Measured properties

Task: give the experimental result for Mg0.845Fe0.152SiO3 (orthorhombic pyroxene, 298 K).
Answer: elastic constant C13 57.3 GPa